{"formula": "Si (at 2437.3 nm, 299 K)", "source": "measured", "refractive index": 3.4434}
{"formula": "MgAl2O4 (ceramic)", "source": "measured", "refractive index": 1.719}
{"formula": "K2Pd(CN)4(H2O)3 (middle principal value)", "source": "measured", "refractive index": 1.55}
{"formula": "Fe2(CO3)(OH)2 (P21/c, at 589 nm, chukanovite, greatest principal value)", "source": "measured", "refractive index": 1.78}
{"formula": "CsMnCl3 (R-3m, at 629 nm, I, in the basal plane)", "source": "measured", "refractive index": 1.693}
{"formula": "AgInSe2 (I-42d, at 10600 nm, chalcopyrite)", "source": "measured", "refractive index": 2.62}
{"formula": "CaMg(CO3)2 (dolomite, single average value for birefringent mineral powder)", "source": "measured", "refractive index": 1.62}
{"formula": "LiI (Fm-3m, at 470 nm, NaCl type)", "source": "measured", "refractive index": 1.96}
{"formula": "BaTiO3 (at 630 nm, tetragonal, 4mm, uniaxial)", "source": "measured", "refractive index": 2.4}
{"formula": "SrF2 (at 589 nm, 298 K)", "source": "measured", "refractive index": 1.438}
{"formula": "KCl (Fm-3m, at 200.09 nm, rock-salt)", "source": "measured", "refractive index": 1.7187}
{"formula": "SiC (at 500 nm, 298 K)", "source": "measured", "refractive index": 2.68}
{"formula": "CaSO4 (at 656 nm, anhydrite, greatest principal value)", "source": "measured", "refractive index": 1.6106}
{"formula": "Zn3(PO4)2(H2O)4 (at 589 nm, hopeite, least principal value)", "source": "measured", "refractive index": 1.572}
{"formula": "CaSO4 (anhydrite, red light, greatest principal value)", "source": "measured", "refractive index": 1.614}
{"formula": "Sc2O3 (film, at 650 nm, mean of seven laboratories)", "source": "measured", "refractive index": 1.83}
{"formula": "SiO2 (at 1159 nm, quartz, along c)", "source": "measured", "refractive index": 1.5415}
{"formula": "U(PO4)(OH)(H2O)2.7 (at 589 nm, vyacheslavite, least principal value)", "source": "measured", "refractive index": 1.7}
{"formula": "Na2Mg2Si2O7 (at 589 nm, middle principal value)", "source": "measured", "refractive index": 1.646}
{"formula": "SrCO3 (Pnma, aragonite type, average over the principal directions)", "source": "measured", "refractive index": 1.62}
{"formula": "Bi3O(OH)(AsO4)2 (P-1, at 589 nm, preisingerite, greatest principal value)", "source": "measured", "refractive index": 2.195}
{"formula": "As2S3 (amorphous, at 2500 nm, glass)", "source": "measured", "refractive index": 2.403}
{"formula": "Nb (at 632.8 nm)", "source": "measured", "refractive index": 3.03}
{"formula": "Ca4La(PO4)3O (P63/m, Nd-doped laser crystal, in the basal plane)", "source": "measured", "refractive index": 1.699}